Values from experiment

composition, source, refractive index
"Ca2Nb2O7 (monoclinic 2, greatest principal value)", measured, 2.17